- NH4H2PO4 (at 404.656 nm, along c): refractive index (experimental) 1.5